Values from experiment

- SiO2 (silicalite, mean, for Si-O): bond length (measured) 1.59 Å
- Ca0.86Na0.14FFeAs (P4/nmm, ZrCuSiAs type, for Fe-As): bond length (measured) 2.4 Å
- CaFeSi2O6 (hedenbergite, mean of six, M1 site, for Fe-O): bond length (measured) 2.131 Å
- Ba5Fe9S18 (P4/ncc, mean, for Fe-S): bond length (measured) 2.26 Å